Values from experiment

## B4C (R-3m, rhombohedral, nominally B4C, 300 K)
Lab-measured results
longitudinal speed of sound: 13800 m/s

## LaFe3CoSb12 (filled skutterudite, 298 K)
Lab-measured results
longitudinal speed of sound: 4480 m/s

## Si
Lab-measured results
longitudinal speed of sound: 9100 m/s

## SiO2 (amorphous, isotropic, derived from tabulated elastic moduli)
Lab-measured results
longitudinal speed of sound: 6000 m/s

## Ni (298 K)
Lab-measured results
longitudinal speed of sound: 5600 m/s

## CdSe (hexagonal, class 6mm, piezoelectrically stiffened, along c)
Lab-measured results
longitudinal speed of sound: 3860 m/s

## Zn (293 K)
Lab-measured results
longitudinal speed of sound: 4190 m/s

## Sn (typical value)
Lab-measured results
longitudinal speed of sound: 3300 m/s